As measured, V (373 K) is found to have a linear thermal expansion coefficient of 9 10⁻⁶/K.
Be2SiO4 (R-3, phenakite, mean up to 690 C, in the basal plane) was studied experimentally, and its linear thermal expansion coefficient equals 5.2 10⁻⁶/K.